Experimental results

| compound | optical gap [eV], experimental |
|---|---|
| SnO2 (film, 8e+17 carriers per cm³, undoped, hydrolysis-deposited) | 4.0 |
| PbCrO4 (crocoite, absorption edge before compression, optical absorption) | 2.25 |
| CdS (powder, hexagonal, submicron spheres about 300 nm, diffuse reflectance Tauc plot) | 2.34 |
| CuB2O4 (I-42d, onset of charge-transfer absorption; weaker crystal-field absorption at 1.35-2.5 eV) | 3.8 |
| In2O3 (film, direct allowed, 90 nm thick, annealed at 400 C, Tauc plot) | 3.63 |
| CsF (band gap or two-photon absorption threshold) | 10.0 |
| PbTe (Fm-3m, rock salt, Sb-doped, infrared absorption, 300 K) | 0.26 |
| CuInSe2 (film, solar-cell absorber, average in depletion region, external quantum efficiency) | 0.99 |
| Ge20Se80 (amorphous, bulk glass) | 2.08 |
| CdTe (film, cubic, GCT post-growth treated, 20 ppm I in bath, optical absorption, 298 K) | 1.48 |
| Cu2O (film, cubic, electrodeposited, annealed in Ar, trace metallic Cu, diffuse reflectance) | 2.0 |
| Si (amorphous, film, hydrogenated a-Si:H, annealed state, sample 280A) | 1.7 |
| Cs3Sb (film, fit of absorption to (hv-Eg)^1/2, probably upper limit of gap, optical absorption) | 1.6 |
| InGaZn3O6 (amorphous, film, nominal target composition, film Zn content differs, Tauc plot, 298 K) | 2.95 |
| Ga2O3 (β, near-edge absorption, E parallel to [001], along [001]) | 4.56 |
| Si (amorphous, film, hydrogenated a-Si:H, p-type boron-doped, 2.0% dopant gas, Tauc extrapolation) | 1.74 |